Na (Im-3m, bcc, 298 K) by measurement -> standard entropy 51 J/(mol K)
AlBr3 (monoclinic, 298 K) by measurement -> standard entropy 180.2 J/(mol K)
CaWO4 (tetragonal) by measurement -> standard entropy 126 J/(mol K)
Pb (cubic, 298 K) by measurement -> standard entropy 64.81 J/(mol K)
Ca4Al2(CO3)0.5(OH)13(H2O)4 (AFm, 298 K) by measurement -> standard entropy 668.3 J/(mol K)
LiCl (Fm-3m, rock-salt, 298 K) by measurement -> standard entropy 58.2 J/(mol K)
Gd2O3 (cubic, 298 K) by measurement -> standard entropy 151 J/(mol K)
CdF2 (298 K) by measurement -> standard entropy 84 J/(mol K)